{"formula": "Pb5(PO4)3Cl (P63/m, pyromorphite)", "source": "experimental", "density [g/cm³]": 7}
{"formula": "Ni (99.95% pure)", "source": "experimental", "density [g/cm³]": 8.9}